Experimental results

According to lab measurements, YAlO3 has a unit cell of a = 5.33 Å, b = 7.37 Å, c = 5.18 Å. In the laboratory, ScS (Fm-3m, NaCl type, 298 K) shows a unit cell of a = 5.199 Å. According to lab measurements, Mn4Al11 (δ, triclinic aP15, triclinic primitive cell) has a unit cell of a = 5.092 Å, b = 8.862 Å, c = 5.047 Å. In the laboratory, ZrS2 (P-3m1, C6 (CdI2 type), 298 K) shows a unit cell of a = 3.66 Å, c = 5.85 Å. According to lab measurements, Tl2SrFe(NO2)6 (J2_1 or related) has a unit cell of a = 10.42 Å. According to lab measurements, YCo4B4 (P42/nmc, 298 K) has a unit cell of a = 5.028 Å, c = 7.015 Å. In the laboratory, Ca9MgCl2(PO4)6 (H5_7 type) shows a unit cell of a = 9.62 Å, c = 6.89 Å. According to lab measurements, FeOOH (akaganéite (β)) has a unit cell of a = 10.56 Å, b = 3.031 Å, c = 10.483 Å.